Measurements on Se (helical chain, in the basal plane, 300 K) yield a linear thermal expansion coefficient of 70 10⁻⁶/K. By experiment, one obtains for ZrO2 (P42/nmc, tetragonal, along c) a linear thermal expansion coefficient of 16.8 10⁻⁶/K.